Experiment gives Be (α hcp, 293 K) a density of 1848 kg/m³.

Experiments find that Na2SO4(H2O)10 (solid) has a density of 1485 kg/m³.

Experiment gives Al (polycrystal, 1199 high-purity grade, O temper) a density of 2700 kg/m³.

Experiments find that Sb (rhombohedral, solid at the melting point) has a density of 6535 kg/m³.

Experiment gives KNO2 (P21/m, monoclinic, 238 K) a density of 1963 kg/m³.

Experiment gives U (β, 1000 K) a density of 18100 kg/m³.

Experiments find that Pr(OH)3 (P63/m, hexagonal) has a density of 4730 kg/m³.

Experiment gives CrB (CrB type) a density of 6200 kg/m³.

Experiment gives Nb (293 K) a density of 8570 kg/m³.

Experiment gives Sc(OH)3 (Im-3, γ) a density of 2650 kg/m³.

Experiments find that LaMnO3 (theoretical density from lattice constants, 298 K) has a density of 6600 kg/m³.

Experiments find that Sm (293 K) has a density of 7520 kg/m³.

Experiments find that Ba (400 K) has a density of 3580 kg/m³.

Experiment gives Y3Al5O12 (Ia-3d) a density of 4650 kg/m³.

Experiment gives Be (standard conditions) a density of 1848 kg/m³.

Experiments find that Cu (commercial purity, 1273 K) has a density of 8410 kg/m³.

Experiment gives Cr (1600 K) a density of 6760 kg/m³.

Experiments find that InSb (cubic -43m) has a density of 5770 kg/m³.

Experiment gives (Fe0.36Mg0.61Ca0.02)3Al2Si3O12 (Ia-3d, garnet) a density of 3730 kg/m³.

Experiment gives Tm (hexagonal) a density of 9325 kg/m³.

Experiments find that Al2O3 (ceramic, 99.5% alumina) has a density of 3960 kg/m³.

Experiment gives MgO (1250 K) a density of 3445 kg/m³.

Experiments find that Fe7S8 (pyrrhotite) has a density of 4660 kg/m³.

Experiment gives Cu (300 K) a density of 8910 kg/m³.

Experiments find that Fe (99.0% Fe, 298 K) has a density of 7874 kg/m³.

Experiment gives O2 (solid, at the triple point, 54.36 K) a density of 1370 kg/m³.

Experiments find that Sb2Se3 (stibnite structure) has a density of 5810 kg/m³.

Experiment gives K2ThF6 (P-62m, hexagonal) a density of 4910 kg/m³.

Experiments find that Fe (100 K) has a density of 7900 kg/m³.

Experiment gives TiO2 (I41/amd, anatase) a density of 3877 kg/m³.

Experiment gives V (273 K) a density of 6117 kg/m³.

Experiment gives Zn (298 K) a density of 7137 kg/m³.